Values from experiment

CaAl2O4 by measurement -> melting point 1610 °C
Mn(ICl4)2(H2O)8 by measurement -> melting point 71 °C
Mo2B5 (rhombohedral) by measurement -> melting point 2100 °C
Cs2Hg6S7 (congruent) by measurement -> melting point 556 °C
CdGeP2 by measurement -> melting point 776 °C
Al by measurement -> melting point 665 °C
FeZn10 (incongruent (peritectic)) by measurement -> melting point 672 °C
IF5 by measurement -> melting point 9 °C